Measured properties

| composition | activation energy of diffusion [eV], measured |
|---|---|
| RbCl (for Rb, 841 to 970 K) | 1.99 |
| Cu2O (for O, 1303 to 1393 K) | 1.71 |
| Fe (dilute, paramagnetic range below 911 C, for Cr, 1033 to 1184 K) | 2.5746 |
| Fe (α, for N) | 0.78769 |